Experimental results

composition	isomer shift (measured) [mm/s]
Na4Fe(CN)5NO2 (relative to metallic Fe, for Fe, 146 K)	0.063
NH4FeF4 (powder, relative to α-Fe at room temperature, for Fe, 78 K)	0.56
Fe3(PO4)2(H2O)8 (relative to iron metal, Fe site 1, for Fe, 80 K)	1.3
Fe2O3 (hematite, relative to alpha-Fe, for Fe, 298 K)	0.36
Na2NiFeF7 (relative to metallic iron at 300 K, for Fe, 77 K)	0.54
Gd3Fe5O12 (Ia-3d, powder, garnet, 24(d) site, relative to alpha-Fe at room temperature, for Fe, 298 K)	0.16
Na2TeO3(H2O)5 (against 125I/Cu, for Te, 78 K)	0.13
Ru(NH3)6Cl2 (relative to Ru metal, for Ru, 4.2 K)	-0.82
Y2Fe14B (8j2 site, vs alpha-Fe, for Fe, 298 K)	0.03
SrFe12O19 (powder, M-type hexagonal ferrite, 2b site, relative to 57Fe in Rh, for Fe, 298 K)	0.17
Fe2O3 (against stainless steel source at room temperature, for Fe, 298 K)	0.47
AuEr (against Pt source; phase with quadrupole splitting, for Au, 4.2 K)	7.48
V (relative to alpha-Fe; dilute 57Fe source atoms in this host, sign converted to absorber convention, for Fe, 298 K)	-0.198
ZrFe(CN)6 (relative to metallic iron, for Fe, 300 K)	-0.132
CoGa1.8Fe0.2O4 (Fd-3m, polycrystal, spinel, B site, relative to Fe in Rh at 30 K, for Fe, 5 K)	0.24
CsFeF3 (relative to alpha-Fe; both Fe sites, for Fe, 298 K)	1.36
NaSbF6 (relative to CaSnO3 source, for Sb, 4.2 K)	2.89
Fe0.875S (monoclinic pyrrhotite, relative to metallic iron; 227 kG site, 28% of Fe, for Fe, 298 K)	0.66
AgFe2S3 (argentopyrite, six-peak spectrum 1, relative to metallic iron, for Fe, 300 K)	0.49
Ag2CdSnS4 (relative to BaSnO3 source, for Sn)	1.28
KFe3FeSi3O10(OH)2 (ferriannite, relative to Fe foil, Fe2+ at M2 site, for Fe, 298 K)	1.1
CoGa1.2Fe0.8O4 (Fd-3m, polycrystal, spinel, B site, relative to Fe in Rh at 30 K, for Fe, 5 K)	0.24
Fe2O3 (R-3c, hematite, relative to α-Fe, natural sample, for Fe, 298 K)	0.375
Fe9(PO4)O8 (Fe(4) octahedral Fe(II), both doublets, relative to α-iron, fit model I, for Fe, 292 K)	1.16